Measured properties

formula, source, Poisson's ratio
"SiO2 (polycrystal, α-quartz, quasi-isotropic average)", experimental, 0.08
"Co75B25 (amorphous, 293 K)", experimental, 0.34
"V (Im-3m, bcc, 298 K)", experimental, 0.37
"Ge (-S12/S11, from single-crystal elastic constants, along [100], 298 K)", experimental, 0.25
"SiO2 (amorphous, film, oxide deposited from TEOS)", experimental, 0.16
Ta, experimental, 0.342
Ti3AlC2 (312 MAX phase), experimental, 0.2
VC0.83 (used for 600 C calculation), experimental, 0.227
"Sb (polycrystal, rhombohedral, derived from measured elastic moduli)", experimental, 0.33
"Y3Fe5O12 (Ia-3d, garnet, cubic, Hill average of single-crystal constants, 293 K)", experimental, 0.294
Ce, experimental, 0.248
B4C, experimental, 0.15